Measured properties

Se (grey Se, for Se-Se) | experimental | bond length 2.4 Å
CsAl(SO4)2(H2O)12 (mean, 12-coordinated Cs, for Cs-O) | experimental | bond length 3.4 Å
NaV2O5 (V1-O3 bond, for V-O) | experimental | bond length 1.9 Å
Gd3NiSi2 (Pnma, for Ni-Si) | experimental | bond length 2.5 Å